Measured properties

Measurements on BaTiO3 (at 1058 nm, tetragonal, d31) yield a second-harmonic coefficient of 17.97 pm/V.

Measurements on LiH2PO3 (at 1064 nm, d24, relative to quartz d11) yield a second-harmonic coefficient of 0.17 pm/V.

By experiment, one obtains for CdSe (largest phase-matchable coefficient) a second-harmonic coefficient of 18 pm/V.

By experiment, one obtains for KB5O8(H2O)4 (at 1064 nm, orthorhombic, d32) a second-harmonic coefficient of 0.0033 pm/V.

By experiment, one obtains for KH2PO4 (at 351 nm, d36) a second-harmonic coefficient of 0.5 pm/V.

By experiment, one obtains for YCa4O(BO3)3 (d13) a second-harmonic coefficient of -0.73 pm/V.

By experiment, one obtains for MgBaF4 (at 1064 nm, orthorhombic, d24) a second-harmonic coefficient of 0.027 pm/V.

By experiment, one obtains for NH4H2PO4 a second-harmonic coefficient of 0.47 pm/V.

By experiment, one obtains for ZnO (at 1058.2 nm, chi(2)xzx, equal to 2 d15) a second-harmonic coefficient of 4.6 pm/V.

By experiment, one obtains for LiInSe2 (d31) a second-harmonic coefficient of 11.78 pm/V.

By experiment, one obtains for LiTaO3 (at 1064 nm, trigonal, d33, congruent) a second-harmonic coefficient of 15.6 pm/V.

Measurements on KNbO3 (at 1064 nm, d24, sign disputed) yield a second-harmonic coefficient of 11.9 pm/V.

By experiment, one obtains for Ba2NaNb5O15 (d33) a second-harmonic coefficient of -16.5 pm/V.

By experiment, one obtains for AgGaSe2 (at 10600 nm, d36) a second-harmonic coefficient of 33 pm/V.

By experiment, one obtains for LiKSO4 (at 694.3 nm, d31, relative to KDP d36) a second-harmonic coefficient of 0.38 pm/V.

By experiment, one obtains for Te (at 28000 nm, trigonal, d11) a second-harmonic coefficient of 570 pm/V.

By experiment, one obtains for LiClO4(H2O)3 (at 1064 nm, hexagonal, d31, magnitude, sign undetermined) a second-harmonic coefficient of 0.22 pm/V.

By experiment, one obtains for LiTaO3 (at 1058 nm, d22) a second-harmonic coefficient of 1.76 pm/V.

Measurements on BaTiO3 (tetragonal, d33, bulk) yield a second-harmonic coefficient of 6.8 pm/V.

Measurements on BaTiO3 (tetragonal, d31) yield a second-harmonic coefficient of -14.4 pm/V.

Measurements on CdGa2S4 (at 1064 nm, tetragonal, d36) yield a second-harmonic coefficient of 25.6 pm/V.

By experiment, one obtains for Zn5AgInS7 (at 1064 nm, hexagonal, d31, magnitude, sign undetermined) a second-harmonic coefficient of 9.22 pm/V.

By experiment, one obtains for BaB2O4 (at 1000 nm, β, d11) a second-harmonic coefficient of 2.4 pm/V.

Measurements on TeO2 (P41212, paratellurite, d14) yield a second-harmonic coefficient of 0.39 pm/V.